Measured properties

C (powder, graphite, graphitized thermal carbon black, for ethanol, 373 K) | experimental | heat of adsorption 6.9 kcal/mol
Li0.54Na0.33(AlO2)(SiO2)1.35 (zeolite X, zero coverage, evacuated at 400 C, partly decationized, for C2H6) | experimental | heat of adsorption 5.5 kcal/mol
Ni (catalyst, initial differential heat, H2 and D2, for H2, 273 to 298 K) | experimental | heat of adsorption 24 kcal/mol
W ((110) face, low coverage, dissociative adsorption, for H2) | experimental | heat of adsorption 33 kcal/mol